Values from experiment

Sr3In2P4 (orthorhombic, X-ray density) by measurement -> density 4.28 g/cm³
Nb2O5 by measurement -> density 4.6 g/cm³
Ba(Yb0.5Nb0.5)O3 (perovskite-type) by measurement -> density 7.199 g/cm³
NdB4 (tetragonal) by measurement -> density 5.83 g/cm³
Co3O4 (Fd-3m, spinel) by measurement -> density 6.11 g/cm³
La2O3 by measurement -> density 6.58 g/cm³
TaN (hexagonal) by measurement -> density 14.36 g/cm³
Sr(ClO4)2 by measurement -> density 2.973 g/cm³
ICl (P21/c, β, 273 K) by measurement -> density 3.66 g/cm³
Al2O3 (ceramic, α, theoretical density) by measurement -> density 3.95 g/cm³
PbCl2 (cotunnite) by measurement -> density 5.9 g/cm³
YF3 (orthorhombic) by measurement -> density 5.069 g/cm³
Ba2Ni2Fe12O22 (Y-type, X-ray density) by measurement -> density 5.4 g/cm³
Li2O by measurement -> density 2.02 g/cm³
Cr (293 K) by measurement -> density 7.09 g/cm³
Fe0.924O (wustite, periclase group) by measurement -> density 5.745 g/cm³
NiTe2O5 (Pnma) by measurement -> density 5.71 g/cm³
Pb3(OH)2Cl4 (fiedlerite, given as specific gravity) by measurement -> density 5.88 g/cm³
CaPdF6 (R-3, LiSbF6 type) by measurement -> density 3.81 g/cm³
SrHAsO4 by measurement -> density 4.035 g/cm³
Fe2SiO4 (Pnma, olivine, 298 K) by measurement -> density 4.3928 g/cm³
VN (300 K) by measurement -> density 6.1 g/cm³
ZnIn2Te4 (I-4, thiogallate) by measurement -> density 5.82 g/cm³
Tb2Si2O7 (powder, type E (orthorhombic), 293 K) by measurement -> density 5.56 g/cm³
TiS2 (hexagonal) by measurement -> density 3.27 g/cm³
Mg (P63/mmc, hcp, 99.5% Mg, 291 K) by measurement -> density 1.738 g/cm³
W (polycrystal, drawn wire) by measurement -> density 19.4 g/cm³
Na2HAsO4(H2O)12 (monoclinic) by measurement -> density 1.72 g/cm³
TiO1.06 (cubic, macroscopic density, quenched from 1000 C, vacancy-containing, 298 K) by measurement -> density 4.908 g/cm³
Mg3Sb2 by measurement -> density 3.99 g/cm³
MgHPO4(H2O)3 by measurement -> density 2.1 g/cm³
RuSbTe (P21/c, arsenopyrite type, 298 K) by measurement -> density 8.87 g/cm³